Reported measurements

Q: What Knoop hardness has been measured for SiC (α, approximate, 100 g load)?
A: 2800 kgf/mm².

Task: give the experimental result for Al23O27N5 (ceramic, cubic).
Answer: Knoop hardness 1800 kgf/mm²

Task: give the experimental result for Fe3Al2Si3O12 (Ia-3d, garnet, 100 g load).
Answer: Knoop hardness 1360 kgf/mm²

Q: What Knoop hardness has been measured for B12C3 (boron carbide type, 100 g load)?
A: 2800 kgf/mm².

Task: give the experimental result for ZnS.
Answer: Knoop hardness 350 kgf/mm²

Task: give the experimental result for Mo.
Answer: Knoop hardness 150 kgf/mm²

Task: give the experimental result for ZnO (P63mc, wurtzite, 300 K).
Answer: Knoop hardness 500 kgf/mm²

Q: What Knoop hardness has been measured for Ge (873 K)?
A: 176 kgf/mm².

Task: give the experimental result for C (diamond, natural diamond, typical value, 298 K).
Answer: Knoop hardness 8000 kgf/mm²

Q: What Knoop hardness has been measured for HfN (cubic)?
A: 1700 kgf/mm².

Task: give the experimental result for MgO (Fm-3m, periclase).
Answer: Knoop hardness 690 kgf/mm²

Q: What Knoop hardness has been measured for SiO2 (amorphous, fused silica)?
A: 522 kgf/mm².

Task: give the experimental result for GaSb.
Answer: Knoop hardness 469 kgf/mm²

Task: give the experimental result for Al23O27N5 (Fd-3m, ceramic, spinel (γ-AlON), 100 load, nearly pore free).
Answer: Knoop hardness 1800 kgf/mm²

Task: give the experimental result for Fe (Im-3m, (110) face, bcc, along [1-11]).
Answer: Knoop hardness 196 kgf/mm²

Q: What Knoop hardness has been measured for Al23O27N5 (ceramic, cubic ALON, 293 K)?
A: 1970 kgf/mm².

Task: give the experimental result for Al2O3 (ceramic, 0.1 kgf load, >99% Al2O3).
Answer: Knoop hardness 1930 kgf/mm²

Q: What Knoop hardness has been measured for Cu (film, electroplated copper test block, 50 gf load)?
A: 128 kgf/mm².

Q: What Knoop hardness has been measured for SiC (F-43m, (100) face, cubic (β), 100 g load, indenter perpendicular to edge, natural face)?
A: 2730 kgf/mm².

Q: What Knoop hardness has been measured for KBr (200 g load, along [100])?
A: 7 kgf/mm².

Q: What Knoop hardness has been measured for ThO2?
A: 950 kgf/mm².

Q: What Knoop hardness has been measured for SiC ((0001) face, hexagonal, along [11-20])?
A: 2900 kgf/mm².

Task: give the experimental result for Cr2O3.
Answer: Knoop hardness 3000 kgf/mm²

Task: give the experimental result for TaC ((001) face, along [100], 298 K).
Answer: Knoop hardness 1650 kgf/mm²